Lu15C19 (Sc15C19 type) by measurement -> unit cell a = 7.873 Å, c = 15.52 Å
Cs2(AuBr2)(AuI4) (I4/mmm, powder, tetragonal distorted perovskite) by measurement -> unit cell a = 8.159 Å, c = 11.803 Å
(BiS)1.166(NbS2)2 (powder, misfit layer, bilayer (Q,H,H), H (NbS2) subcell of misfit structure, alpha 93.15 deg) by measurement -> unit cell a = 3.313 Å, b = 5.774 Å, c = 17.419 Å
Mg (hexagonal, 298 K) by measurement -> unit cell a = 3.209 Å, c = 5.211 Å